{"formula": "Fe0.889Si0.111 (for Fe, 1173 to 1373 K)", "source": "experimental", "activation energy of diffusion [kJ/mol]": 212.3}
{"formula": "Ni (fcc, lattice self-diffusion, for Ni)", "source": "experimental", "activation energy of diffusion [kJ/mol]": 278}